Experimental results

Experiments find that CaFe3Si2O8(OH) (at 400 nm, ilvaite, R1, minimum for polarised light) has a reflectance of 8.7 %.
Experiments find that MoO2 (film, at 500 nm, CVD from carbonyl, slightly rough surface) has a reflectance of 11 %.
Experiment gives Pd2Sn (Pnma, at 420 nm, paolovite, R2 polarisation, natural mineral) a reflectance of 46.5 %.
Experiment gives Cu2Sn3FeS8 (rhodostannite, natural mineral, in air) a reflectance of 27.8 %.
Experiment gives Si (at 248 nm) a reflectance of 67 %.
Experiments find that Ni11As8 (at 546 nm, maucherite, R2, higher principal reflectance, in air) has a reflectance of 49.6 %.
Experiments find that Cr (at 193 nm) has a reflectance of 45 %.
Experiment gives Cu2S (at 625 nm, chalcocite, mean over polished natural grains, unpolarised) a reflectance of 27.7 %.
Experiment gives Ag2S (P21/c, at 1000 nm, acanthite, in air, unpolarised, mean over natural polished samples) a reflectance of 25 %.
Experiments find that Hg3(CO3)(OH)(H2O)2 (Pbca, at 546 nm, peterbaylissite, R1, lower of two polarised values, in air) has a reflectance of 10.95 %.
Experiments find that Rh (at 300 nm) has a reflectance of 69.5 %.
Experiments find that Al (at 750 nm) has a reflectance of 88 %.